{"formula": "Fe2(SO4)2O(H2O)8 (hohmannite)", "source": "measured", "unit cell": "a = 9.148 Å, b = 10.922 Å, c = 7.183 Å"}
{"formula": "PuFe2 (Fd-3m, powder, C15, Fe-rich phase limit, 1150 C)", "source": "measured", "unit cell": "a = 7.177 Å"}
{"formula": "NH4Cl (rock salt)", "source": "measured", "unit cell": "a = 6.543 Å"}
{"formula": "MnRhAs", "source": "measured", "unit cell": "c = 3.715 Å"}
{"formula": "Ag3Pb2Sb3S8 (diaphorite, orthorhombic)", "source": "measured", "unit cell": "a = 15.86 Å"}
{"formula": "Li4SiS4 (orthorhombic)", "source": "measured", "unit cell": "a = 13.735 Å, b = 7.769 Å, c = 6.147 Å"}
{"formula": "Hg2I2 (tetragonal)", "source": "measured", "unit cell": "a = 4.93 Å"}
{"formula": "AlOOH (diaspore)", "source": "measured", "unit cell": "a = 4.4 Å, b = 9.43 Å, c = 2.84 Å"}